composition, source, static permittivity
"PbTiO3 (film, at 100 kHz, 5 wt% La2O3 doped, (111) oriented, along [111])", experimental, 320